Reported measurements

Yb2Si2O7 (C2/m, at 589 nm, keiviite-(Yb), thortveitite type, natural mineral, some Y substitution, greatest principal value) was studied experimentally, and its refractive index equals 1.768.
AlOOH (at 589 nm, diaspore (α), least principal value) was studied experimentally, and its refractive index equals 1.702.
As measured, CaHPO4(H2O)2 (C2/c, at 589 nm, brushite, middle principal value) is found to have a refractive index of 1.546.
Li3As (at 589 nm, only one index listed) was studied experimentally, and its refractive index equals 2.28.
K0.019Na0.463Ca0.518Al1.518Si2.482O8 (at 589 nm, plagioclase, heat-treated, after heat treatment, middle principal value) was studied experimentally, and its refractive index equals 1.5576.
CaMgSi2O6 (C2/c, at 589 nm, diopside, single value for birefringent mineral) was studied experimentally, and its refractive index equals 1.685.
Ca5MgB24O42(H2O)30 (at 589 nm, wardsmithite, in the basal plane) was studied experimentally, and its refractive index equals 1.49.
Mg1.25Mn0.75ZnSiO4(OH)2 (Cmce, at 589 nm, gerstmannite, middle principal value) was studied experimentally, and its refractive index equals 1.675.